Experimental results

Experiments find that InP (film, 1e+15 carriers per cm³, n-type epitaxial layer, carriers = net donor density, Hall, 77 K) has an electron mobility of 150000 cm²/(V s). Experiments find that GaAs (F-43m, zincblende, purest available material, drift, 300 K) has an electron mobility of 9200 cm²/(V s). Experiment gives C (monolayer, graphene, 298 K) an electron mobility of 15000 cm²/(V s). Experiments find that FeSi2 (Cmce, β, n-type, doped, polaron hopping) has an electron mobility of 0.26 cm²/(V s). Experiments find that AlSb (near-intrinsic impurity level, 400 K) has an electron mobility of 100 cm²/(V s). Experiment gives GaAs (3e+15 carriers per cm³, n-type, Bridgman grown, 300 K) an electron mobility of 8650 cm²/(V s). Experiment gives CdSnP2 (I-42d, chalcopyrite, n-type) an electron mobility of 2000 cm²/(V s). Experiment gives GaN (film, n-type, bulk film grown by plasma-assisted MBE, record value, 298 K) an electron mobility of 1191 cm²/(V s). Experiments find that In0.52Al0.48As (n-type, donor density 1e17 cm-3, 300 K) has an electron mobility of 900 cm²/(V s). Experiments find that AlP (F-43m, zincblende, high-purity, 300 K) has an electron mobility of 80 cm²/(V s). Experiments find that ZnO (film, 5.8e+20 carriers per cm³, Al-doped, pulsed laser deposited at 300 C, Hall) has an electron mobility of 12 cm²/(V s). Experiments find that ZnSb (orthorhombic, 100 K) has an electron mobility of 800 cm²/(V s).